Measured properties

Mg2SiO4 (Pnma, forsterite, 500 K) by measurement -> volume thermal expansion coefficient 28.95 10⁻⁶/K
LiBr (mean over range, 194 to 273 K) by measurement -> volume thermal expansion coefficient 140 10⁻⁶/K
Mg2SiO4 (Imma, wadsleyite, 293 to 1073 K) by measurement -> volume thermal expansion coefficient 29.4 10⁻⁶/K
CsI (Pm-3m, CsCl type, 298 K) by measurement -> volume thermal expansion coefficient 146 10⁻⁶/K
Mg3Al2Si3O12 (pyrope garnet, 283 to 1031 K) by measurement -> volume thermal expansion coefficient 19.9 10⁻⁶/K
Na0.56Ca0.44Al1.44Si2.56O8 (plagioclase, 473 K) by measurement -> volume thermal expansion coefficient 13.3 10⁻⁶/K
MgAl2O4 (Fd-3m, spinel, natural spinel, 488 K) by measurement -> volume thermal expansion coefficient 23.69 10⁻⁶/K
Cs (solid at the melting point) by measurement -> volume thermal expansion coefficient 290 10⁻⁶/K
Fe0.82Mg1.18SiO4 (olivine, 1073 K) by measurement -> volume thermal expansion coefficient 35 10⁻⁶/K
CaWO4 (tetragonal, 293 K) by measurement -> volume thermal expansion coefficient 35.2 10⁻⁶/K
ZrW2O8 (cubic, from lattice parameter, 302 K) by measurement -> volume thermal expansion coefficient -27.64 10⁻⁶/K
KClO4 (Pnma, orthorhombic, 195 to 291 K) by measurement -> volume thermal expansion coefficient 140 10⁻⁶/K